The band gap is 1.95 eV for RbCuTeS3 and 1.5 eV for Cu2FeSnS4.